Measured properties

## Ge28Sb12Se60 (amorphous, at 3000 nm)
Experimental results
refractive index: 2.6

## BaTiO3 (along c)
Experimental results
refractive index: 2.4

## NaMg(SO4)(OH)(H2O)2 (P21/m, at 589 nm, uklonskovite, least principal value)
Experimental results
refractive index: 1.5

## Ca0.97Yb0.03F2.03 (Fm-3m, ceramic, at 589 nm, fluorite)
Experimental results
refractive index: 1.4

## KFe3(SO4)2(OH)6 (at 589 nm, jarosite)
Experimental results
refractive index: 1.8

## Zn2Fe3(AsO4)3(OH)4(H2O)10 (Cm, at 589 nm, mapimite, middle principal value)
Experimental results
refractive index: 1.7

## Zn2(AsO4)(OH) (Pnnm, at 589 nm, adamite, least principal value)
Experimental results
refractive index: 1.7

## SiO (film, at 550 nm)
Experimental results
refractive index: 2